Values from experiment

composition, source, density [g/cm³]
Na2HAsO4(H2O)12 (given as specific gravity), experimental, 1.72
"PbSO3 (scotlandite, monoclinic, directly measured)", experimental, 6.37
"ScCl3 (R-3, D0_5 type)", experimental, 2.39
"NpBr3 (Cmcm, β, PuBr3 type)", experimental, 6.62